MnHg has no band gap: it is a metal.

It takes 2.25 eV to lift an electron across the band gap of Hg3S2I2.

How wide is the band gap in HgSb4S8? It's 1.68 eV.

RbHg is a metal (Eg = 0 eV).